Laboratory data

Measurements on CaF2 (fluorite, 293 K) yield a density of 3.18 g/cm³.

Measurements on Li2B4O7 (tetragonal (4mm)) yield a density of 2.439 g/cm³.

By experiment, one obtains for Zn(ClO4)2(H2O)6 a density of 2.252 g/cm³.

Measurements on Sn3O(OH)2Cl2 (abhurite, X-ray density) yield a density of 4.34 g/cm³.

By experiment, one obtains for CoFe (wairauite, calculated from X-ray cell) a density of 8.23 g/cm³.

Measurements on Tl (298 K) yield a density of 11.8 g/cm³.

By experiment, one obtains for Rb2PbO3 (Pnma, X-ray density) a density of 5.84 g/cm³.

By experiment, one obtains for NaNO3 (nitratite) a density of 2.3 g/cm³.

By experiment, one obtains for C (amorphous, film, evaporated carbon, 0% sp3) a density of 1.9 g/cm³.

By experiment, one obtains for Hg2Ba2YCu2O7.55 (X-ray density from lattice constants) a density of 7.804 g/cm³.

Measurements on Si3N4 (ceramic, hot pressed, under 1% porosity, 298 K) yield a density of 3.18 g/cm³.

By experiment, one obtains for ThC (cubic) a density of 10.67 g/cm³.

Measurements on Li5GeP3 (Fm-3m, CaF2 type, X-ray density) yield a density of 2.18 g/cm³.

Measurements on Cu0.7Zn0.3 (yellow brass) yield a density of 8.64 g/cm³.

By experiment, one obtains for La0.80Sr0.20FeO3 (powder, X-ray cell density) a density of 6.4337 g/cm³.

Measurements on Cs2(UO2)2(SO4)3 (P-421m, experimental density) yield a density of 4.74 g/cm³.